{"formula": "Si", "source": "experimental", "temperature slope of the gap [meV/K]": -0.24}
{"formula": "CdS", "source": "experimental", "temperature slope of the gap [meV/K]": -0.52}
{"formula": "GaP (F-43m, zincblende, 300 K)", "source": "experimental", "temperature slope of the gap [meV/K]": -0.55}
{"formula": "As2S3 (77 to 290 K)", "source": "experimental", "temperature slope of the gap [meV/K]": -0.7}
{"formula": "RbH3(SeO3)2 (below transition near -118 C, optical absorption edge)", "source": "experimental", "temperature slope of the gap [meV/K]": -0.21}
{"formula": "Si (undoped, relaxed; linear fit valid from 275 K up)", "source": "experimental", "temperature slope of the gap [meV/K]": -0.273}
{"formula": "PbSe (optical gap)", "source": "experimental", "temperature slope of the gap [meV/K]": 0.4}
{"formula": "Sb2Te3 (R-3m, trigonal)", "source": "experimental", "temperature slope of the gap [meV/K]": -0.1}
{"formula": "Ag3SbS3 (film)", "source": "experimental", "temperature slope of the gap [meV/K]": -0.8}
{"formula": "GaAs (direct gap, linear near room temperature)", "source": "experimental", "temperature slope of the gap [meV/K]": -0.39}
{"formula": "InP (direct gap E0, linear region above about 150 K, spectroscopic ellipsometry)", "source": "experimental", "temperature slope of the gap [meV/K]": -0.33}
{"formula": "InN (P63mc, wurtzite)", "source": "experimental", "temperature slope of the gap [meV/K]": -0.18}